Laboratory data

## Ba0.4Sr0.6TiO3 (unstrained reference value)
Lab-measured results
unit cell: a = 3.949 Å

## Sn20Zn4P20.8I8 (clathrate-I)
Lab-measured results
unit cell: a = 10.883 Å

## KNbO3 (cubic)
Lab-measured results
unit cell: a = 4.023 Å

## Pb10Ge3Cr3O24F2 (P63/m, powder, apatite)
Lab-measured results
unit cell: c = 7.49 Å